formula, source, electron mass [m_e]
"PbTe (conductivity (mobility) mass, derived from measured band masses)", measured, 0.034
ZnO (6 K), measured, 0.275
"InN (P63mc, wurtzite, along c, 300 K)", measured, 0.07
"CdSe (P63mc, wurtzite)", measured, 0.112